By experiment, one obtains for NaMgF3 (Pm-3m, cubic perovskite, above 900 C) a unit cell of a = 3.96 Å.
By experiment, one obtains for Hg (α (rhombohedral), hexagonal axes, 5 K) a unit cell of c = 6.663 Å.